Reported measurements

Task: give the experimental result for Ni0.78Cr0.22 (approximate, composition converted from wt%, 273 K).
Answer: thermal conductivity 12 W/(m K)

Q: What thermal conductivity has been measured for GeTe (lattice part, 300 K)?
A: 3 W/(m K).

Task: give the experimental result for Sn (400 K).
Answer: thermal conductivity 62 W/(m K)

Task: give the experimental result for Rb (Im-3m, bcc, 293.15 K).
Answer: thermal conductivity 58 W/(m K)

Q: What thermal conductivity has been measured for Lu2.4Yb0.6Al5O12 (Ia-3d, garnet, 20% Yb-doped LuAG)?
A: 6.6 W/(m K).

Task: give the experimental result for PbMoO4 (scheelite, 298 K).
Answer: thermal conductivity 1.5 W/(m K)

Task: give the experimental result for SrCl2 (ceramic, 99% dense, hot pressed with 3 vol% TiO2, corrected for radiation and TiO2, 399.04 K).
Answer: thermal conductivity 1.6 W/(m K)

Task: give the experimental result for Ta.
Answer: thermal conductivity 55 W/(m K)

Q: What thermal conductivity has been measured for Si (173 K)?
A: 342 W/(m K).

Task: give the experimental result for CeO2 (ceramic, bulk density 6.20 g/cm3, not fully dense, 311 K).
Answer: thermal conductivity 12 W/(m K)

Q: What thermal conductivity has been measured for Ni (0.1% impurities, 673 K)?
A: 59 W/(m K).

Task: give the experimental result for Zr (673 K).
Answer: thermal conductivity 20 W/(m K)